As measured, (VOSO4)2H2SO4 (P42/mnm) is found to have a density of 2.18 g/cm³.

As measured, GeO2 (α-quartz type, 298 K) is found to have a density of 4.228 g/cm³.

Ta (film, 9.65 nm layer in multilayer) was studied experimentally, and its density equals 16.5 g/cm³.

Al2SiO5 (P-1, kyanite) was studied experimentally, and its density equals 3.68 g/cm³.